Experiment gives CaBr2 (decomposes slowly) a melting point of 730 °C.

Experiment gives UO2(NO3)2(H2O)6 (rhombic) a melting point of 60.2 °C.

Experiments find that ZnSe (P63mc, wurtzite, congruent) has a melting point of 1526 °C.

Experiment gives Al (99.5% purity) a melting point of 659 °C.

Experiment gives V2O5 (in air and O2) a melting point of 674 °C.

Experiment gives Li4SiO4 (incongruent) a melting point of 1255 °C.

Experiment gives Pt0.823Ru0.177 a melting point of 1800 °C.

Experiments find that S (orthorhombic, very rapidly heated) has a melting point of 112.8 °C.

Experiment gives Hg (solid) a melting point of -39 °C.

Experiment gives Ga2Cl4 a melting point of 176 °C.

Experiments find that PuI3 (PuBr3 type, approximate, one value quoted for U-Pu triiodides) has a melting point of 770 °C.

Experiment gives LiNO3 a melting point of 261 °C.

Experiments find that Tl2O has a melting point of 580 °C.

Experiment gives Sn (white) a melting point of 233 °C.

Experiments find that GaBr2 has a melting point of 167 °C.

Experiments find that TiB (Pnma, FeB type, incongruent) has a melting point of 2180 °C.